What is the band gap of Zr3Pb? It has none, as it is a metal. The valence and conduction bands of Li2PbSiS4 are separated by approximately 2.51 eV.